- Au (approximate typical value): Young's modulus (experimental) 78 GPa
- BaAl2Si2O8 (celsian, flexure modulus, 1088 K): Young's modulus (experimental) 94 GPa
- Ti (polycrystal, wire, tensile modulus): Young's modulus (experimental) 117 GPa
- La: Young's modulus (experimental) 38.4 GPa
- Fe (Im-3m, polycrystal, α): Young's modulus (experimental) 207 GPa
- SiC (ceramic, sintered and HIP-densified, 98% SiC, zero porosity): Young's modulus (experimental) 430 GPa
- Al2O3 (ceramic, approximate): Young's modulus (experimental) 370 GPa
- SiC (CVD, 273 K): Young's modulus (experimental) 480 GPa
- Cu0.726Zn0.274 (polycrystal, maximum over directions in textured polycrystal, 298 K): Young's modulus (experimental) 127 GPa
- Zn (hcp, guideline value, varies with purity and microstructure): Young's modulus (experimental) 95 GPa
- Nb (polycrystal, 293 K): Young's modulus (experimental) 104.8 GPa
- Zr0.97Y0.06O2.03 (ceramic, tetragonal, dynamic modulus, Y-TZP with 3 mol% Y2O3, second material, 298 K): Young's modulus (experimental) 209 GPa
- Al (99.997% pure): Young's modulus (experimental) 64.2 GPa
- Se (amorphous): Young's modulus (experimental) 9.62 GPa
- Cu0.647Zn0.353 (polycrystal, α (fcc), nominal composition, converted from wt% Zn): Young's modulus (experimental) 110 GPa
- VC (fcc): Young's modulus (experimental) 422 GPa